Laboratory data

compound & method & electron mobility [cm²/(V s)] \\
\hline
GaN (film, 1.5e+17 carriers per cm³, isoelectronic In-doped, n-type, TMIn flow 28 umol/min, on sapphire, Hall) & experiment & 550 \\
InN (film, 5e+16 carriers per cm³, n-type, RF reactive ion sputtered, maximum reported) & experiment & 2700 \\
InSb (8e+16 carriers per cm³, 400 K) & experiment & 44000 \\
GaN (film, n-type, Si-doped at 5.1e18 cm-3, about 4 um layer on Al2O3) & experiment & 193 \\